Laboratory data

Task: give the experimental result for P2O5 (Pnma, orthorhombic).
Answer: density 2.93 g/cm³

Task: give the experimental result for La2S3 (α (orthorhombic)).
Answer: density 5 g/cm³

Q: What density has been measured for K2Mg(NH2)4 (orthorhombic)?
A: 1.6 g/cm³.

Task: give the experimental result for Cr2(SO4)3(H2O)18 (cubic).
Answer: density 1.86 g/cm³

Q: What density has been measured for FeSO4(H2O) (C2/c, szomolnokite, from X-ray cell)?
A: 3.08 g/cm³.

Task: give the experimental result for ZnS.
Answer: density 4.11 g/cm³

Task: give the experimental result for Sb2O3 (Fd-3m, senarmontite, specific gravity of mineral).
Answer: density 5.6 g/cm³

Q: What density has been measured for ZrC (Fm-3m, NaCl type (B1))?
A: 6.7 g/cm³.

Q: What density has been measured for BaTiO3 (tetragonal)?
A: 6.02 g/cm³.

Q: What density has been measured for ThSiO4 (P21/c, huttonite (monazite group), calculated from X-ray cell)?
A: 7.18 g/cm³.

Q: What density has been measured for W?
A: 19.14 g/cm³.

Task: give the experimental result for Mg(OH)2 (trigonal, 298 K).
Answer: density 2.36 g/cm³

Q: What density has been measured for AlN (ceramic, sintered substrate)?
A: 3.26 g/cm³.

Q: What density has been measured for FeAl2O4 (hercinite)?
A: 4.258 g/cm³.

Task: give the experimental result for SiO2 (cristobalite, given as specific gravity).
Answer: density 2.32 g/cm³

Task: give the experimental result for MgAl2O4 (Fd-3m, powder, spinel, true density, calcined at 1400 C).
Answer: density 3.58 g/cm³